Experimental results

Nb2N (P63/mmc, β, W2C type, homogeneity range NbN0.40-NbN0.50) was studied experimentally, and its unit cell equals a = 3.059 Å, c = 4.996 Å.